Reported measurements

[experimental] Co2MnSi (bulk): saturation magnetisation = 1.282 T